## CoFe2O4 (Fd-3m, inverse spinel)
Experimental results
saturation moment per atom: 0.529 μB

## Ni (0 K)
Experimental results
saturation moment per atom: 0.6 μB

## LaCoO3 (film, perovskite, pseudocubic, per Co, at 25 kOe in plane; epitaxial film, tensile-strained on SrTiO3/Si(100), 10 K)
Experimental results
saturation moment per atom: 0.7 μB

## Mn2CoAl (F-43m, film, inverse Heusler, bulk-like polycrystalline, 5 K)
Experimental results
saturation moment per atom: 0.5 μB

## YNd2Fe5O12 (Ia-3d, garnet, low temperature)
Experimental results
saturation moment per atom: 0.325 μB

## MnCoSn (P63/mmc, Ni2In type)
Experimental results
saturation moment per atom: 0.7 μB

## LaCo13 (amorphous)
Experimental results
saturation moment per atom: 1.54 μB

## GdCo3.5Al1.5 (4.2 K)
Experimental results
saturation moment per atom: 0.665 μB